Experimental results

## VB
Lab-measured results
melting point: 2824 K

## ErCl3 (monoclinic)
Lab-measured results
melting point: 1050 K

## GeCl4
Lab-measured results
melting point: 223 K

## Ge3H8
Lab-measured results
melting point: 167.55 K

## Yb (Im-3m, bcc)
Lab-measured results
melting point: 1101 K

## BiCl3
Lab-measured results
melting point: 503.15 K

## AgSbTe2
Lab-measured results
melting point: 830 K

## BeO
Lab-measured results
melting point: 2803 K

## HfN1.06 (Fm-3m, B1 (NaCl))
Lab-measured results
melting point: 3600 K

## Sb
Lab-measured results
melting point: 903.7 K

## CuBr (Im-3m, α, body-centered cubic)
Lab-measured results
melting point: 765 K

## Ga2EuSe4
Lab-measured results
melting point: 1383 K

## XeF2 (solid, under own vapour pressure, 1412 mm Hg)
Lab-measured results
melting point: 402.2 K

## As2S3 (approximate, depends strongly on heating rate)
Lab-measured results
melting point: 592 K

## K
Lab-measured results
melting point: 336.2 K

## Si (Fd-3m, diamond)
Lab-measured results
melting point: 1685 K

## Ca2MgSi2O7 (congruent)
Lab-measured results
melting point: 1727 K

## EuO (Fm-3m)
Lab-measured results
melting point: 2249 K

## Na2SO4(H2O)10 (incongruent, to Na2SO4 and water)
Lab-measured results
melting point: 305.6 K

## AgNO3 (β (rhombohedral))
Lab-measured results
melting point: 483 K

## OsO4
Lab-measured results
melting point: 314.15 K

## Tl (Im-3m, β, bcc)
Lab-measured results
melting point: 577 K

## NaClO3
Lab-measured results
melting point: 528 K

## La (SOL-C)
Lab-measured results
melting point: 1193 K

## Ni (99.95% Ni + Co, electrolytic)
Lab-measured results
melting point: 1728 K

## CaTl4(P3O9)2 (incongruent)
Lab-measured results
melting point: 793 K

## Ag2Se (α, bcc anion sublattice)
Lab-measured results
melting point: 1170 K

## MgO (Fm-3m, NaCl type)
Lab-measured results
melting point: 3105 K

## Ar (solid)
Lab-measured results
melting point: 83.96 K

## Cr2O3 (approximate)
Lab-measured results
melting point: 2539 K

## RbCl (I)
Lab-measured results
melting point: 991 K

## PbSe
Lab-measured results
melting point: 1340 K